The band gap of RuW is 0 eV, as it is metallic.

W₃Os is a metal (E_g = 0 eV).

W₃Si is a metallic conductor, and has no band gap.

CuWO₄ is known to have a band gap of about 2.3 eV.